CaBi2O2(CO3)2 (beyerite, four equal Bi-O distances, for Bi-O) | experimental | bond length 2.29 Å